Experimental results

Q: What Néel temperature has been measured for Yb2O3?
A: 2.3 K.

Task: give the experimental result for FePt3 (Pm-3m, Cu3Au type).
Answer: Néel temperature 170 K